Reported measurements

[lab-measured] Cd (P63/mmc, hcp, 293 K): resistivity = 7.5 μΩ cm
[lab-measured] Ce (600 K): resistivity = 98 μΩ cm
[lab-measured] Fe (gamma, 1183 K): resistivity = 115 μΩ cm
[lab-measured] Zn (at standard temperature, along c): resistivity = 6 μΩ cm
[lab-measured] Ir (polycrystal, 78.2 K): resistivity = 0.9 μΩ cm
[lab-measured] Cu (winding wire, 293 K): resistivity = 1.7 μΩ cm
[lab-measured] Fe (298 K): resistivity = 9.7 μΩ cm
[lab-measured] Ni (Fm-3m, fcc, 293 K): resistivity = 7 μΩ cm